Measured properties

As measured, W ((112) face, single adatom binding energy, derived from desorption field relative to W adatom, for Re) is found to have a heat of adsorption of 8.3 eV.
As measured, NaF ((001) face, single adatom, deduced with nucleation model, for Au) is found to have a heat of adsorption of 0.63 eV.
As measured, W (desorption energy of adatom, for Cs) is found to have a heat of adsorption of 2.8 eV.
W (for Xe) was studied experimentally, and its heat of adsorption equals 0.4017 eV.
W (low coverage, for Sr) was studied experimentally, and its heat of adsorption equals 4.21 eV.
Ta (coiled Ta tube, from Frenkel relation, for Br, 2073 K) was studied experimentally, and its heat of adsorption equals 2.5 eV.
Fe (α, bcc, per H atom, relative to free H atom, for H) was studied experimentally, and its heat of adsorption equals 2.68 eV.
V ((100) face, average binding energy relative to free H atom, for H) was studied experimentally, and its heat of adsorption equals 2.66 eV.
As measured, Re (polycrystal, per positive ion, desorbed as ion, low coverage, for Rb+) is found to have a heat of adsorption of 2.28 eV.
W ((110) face, assuming monolayer capacity N1 = 6e14, for Xe) was studied experimentally, and its heat of adsorption equals 0.399 eV.
As measured, C (graphite, differential heat extrapolated to zero coverage, graphitized carbon black, for CFCl3, 286.2 K) is found to have a heat of adsorption of 0.3183 eV.
H2O (ice Ih, for CH4) was studied experimentally, and its heat of adsorption equals 0.1275 eV.